- Ni2O3: density (lab-measured) 4.83 g/cm³
- RuS2 (Pa-3, C2 type): density (lab-measured) 6.14 g/cm³
- Mo (bcc, 298 K): density (lab-measured) 10.2 g/cm³
- CeGaO3 (perovskite, from unit-cell volume): density (lab-measured) 7.333 g/cm³
- ThOF2: density (lab-measured) 9.1 g/cm³
- MnO2 (P42/mnm, pyrolusite): density (lab-measured) 5.06 g/cm³
- (NH4)2Cd2(SO4)3: density (lab-measured) 3.28 g/cm³
- Ni3Pb2S2 (R-3m, shandite (β), 298 K): density (lab-measured) 8.867 g/cm³
- Pb12Sb3As2BiS21 (marcobaldiite, calculated from X-ray cell): density (lab-measured) 6.56 g/cm³
- Ba(IO3)2(H2O): density (lab-measured) 4.66 g/cm³
- (NH4)2HPO4 (P21/c, phosphammite, calculated from unit cell): density (lab-measured) 1.61 g/cm³
- Bi4TeS2 (R-3m, joseite A, natural mineral): density (lab-measured) 8.1 g/cm³
- Pb4(S2O3)O2(OH)2 (sidpietersite, triclinic, calculated from X-ray cell): density (lab-measured) 6.765 g/cm³
- Mg(NH2)2: density (lab-measured) 1.38 g/cm³
- YbCl3 (C2/m, monoclinic): density (lab-measured) 3.98 g/cm³
- Na6Mg(SO4)4 (P21/c, vanthoffite, specific gravity): density (lab-measured) 2.694 g/cm³
- Na0.7V6O15 (C2/m, bannermanite, from X-ray cell): density (lab-measured) 3.55 g/cm³
- Ga3Ho (P63/mmc, δ, β-PuAl3 type): density (lab-measured) 8.26 g/cm³
- Ca4Si2O7F2 (P21/c, cuspidine, calculated from X-ray cell): density (lab-measured) 2.98 g/cm³
- Ti (polycrystal, commercially pure, annealed sheet): density (lab-measured) 4.5 g/cm³
- CdTe (F-43m, zincblende, 300 K): density (lab-measured) 5.85 g/cm³
- Ca5(PO4)3F (P63/m, fluorapatite, X-ray density, 298 K): density (lab-measured) 3.2007 g/cm³
- Al2O3 (fiber): density (lab-measured) 4 g/cm³
- Sr(NO3)2 (Pa-3): density (lab-measured) 2.93 g/cm³
- NaMgF3 (orthorhombic perovskite (neighborite)): density (lab-measured) 3.06 g/cm³
- Mg (P63/mmc, hcp, solid at melting point, approximate, 923 K): density (lab-measured) 1.65 g/cm³
- Cu2SnTe3 (cubic, calculated from X-ray cell): density (lab-measured) 6.29 g/cm³
- Ge0.1Na0.9Sb0.9Te1.9 (cubic, X-ray density, metastable, quenched): density (lab-measured) 5.3 g/cm³
- (NH4)2SO4 (Pnma, mascagnite, calculated from X-ray cell): density (lab-measured) 1.769 g/cm³
- Hf2SnC: density (lab-measured) 11.8 g/cm³
- KB5O8(H2O)4 (orthorhombic, 298 K): density (lab-measured) 1.74 g/cm³
- Ru (hexagonal): density (lab-measured) 12.4 g/cm³